Mn3Al2(SiO4)3 (Ia-3d, spessartite, specific gravity of mineral) | lab-measured | density 4.2 g/cm³
Cr3Si | lab-measured | density 6.4 g/cm³
(NH4)2SO4 (mascagnite, 323 K) | lab-measured | density 1.8 g/cm³
SiC (chemical vapor deposited) | lab-measured | density 3.2 g/cm³
TiSi2 | lab-measured | density 4 g/cm³
Ag0.949Pd0.051 (polycrystal, annealed) | lab-measured | density 10 g/cm³
Sb (vacuum-distilled solid, printed as specific gravity, 293 K) | lab-measured | density 6.6 g/cm³
Al9FeNi (T) | lab-measured | density 3.4 g/cm³
CaCl2(H2O)6 (288 to 298 K) | lab-measured | density 1.7 g/cm³
LiFePO4 (triphylite, specific gravity) | lab-measured | density 3.6 g/cm³
Lu (given as specific gravity) | lab-measured | density 9.7 g/cm³
SiO2 (C2/c, coesite, from specific gravity, synthetic) | lab-measured | density 2.9 g/cm³
CdAl2Te4 (I-4, defect chalcopyrite, structure assignment uncertain) | lab-measured | density 5.1 g/cm³
ZrO2 (tetragonal, high-temperature form, above 2160 F) | lab-measured | density 6.1 g/cm³
Pb3Sb8S15 (C2/c, fülöppite) | lab-measured | density 5.2 g/cm³
Sm(IO3)3 (calculated X-ray density) | lab-measured | density 5.6 g/cm³
W2C (directly measured density) | lab-measured | density 17 g/cm³
DyCl3 (monoclinic, 298 K) | lab-measured | density 3.6 g/cm³
Ca3Fe2Si3O12 (andradite garnet (demantoid)) | lab-measured | density 3.9 g/cm³
KCaCl3 (chlorocalcite (orthorhombic)) | lab-measured | density 2.2 g/cm³
CoAs2 (P21/c, arsenopyrite, 298 K) | lab-measured | density 7.5 g/cm³
CaMgSi2O6 (C2/c, diopside, natural, near-ideal composition) | lab-measured | density 3.3 g/cm³
CaC2 (I4/mmm, C11 tetragonal) | lab-measured | density 2.2 g/cm³
MgAl2O4 (Fd-3m, spinel, given as specific gravity) | lab-measured | density 3.5 g/cm³